Measured properties

- GaAs (p-type): band gap (experimental) 1.43 eV
- PbTe (cubic): band gap (experimental) 0.3 eV
- InP (cubic, direct, 4.2 K): band gap (experimental) 1.42 eV
- WO3 (film, heavily disordered film): band gap (experimental) 3.2 eV
- PbTe (Fm-3m, rock-salt, approximate, 298 K): band gap (experimental) 0.3 eV
- FeSi (transport gap from intrinsic conductivity, intrinsic conductivity Arrhenius fit, 100 to 170 K): band gap (experimental) 0.05 eV
- KCl (direct): band gap (experimental) 8.4 eV
- CdSe (P63mc, wurtzite, exciton series limit, 1.8 K): band gap (experimental) 1.84 eV
- Nb2O5: band gap (experimental) 3.4 eV
- Fe2O3 (crystalline): band gap (experimental) 1.9 eV
- LiI (Eu-doped scintillator, 6Li): band gap (experimental) 6.1 eV
- KGaGe1.37Sn0.63Se6 (monoclinic): band gap (experimental) 2.02 eV
- WSe2 (bulk, 298 K): band gap (experimental) 1.2 eV
- CaSb2O6 (layered structure): band gap (experimental) 3.6 eV
- AlSb (cubic, 298 K): band gap (experimental) 1.6 eV
- Sm4GaSbS9 (Aea2, orthorhombic): band gap (experimental) 2.23 eV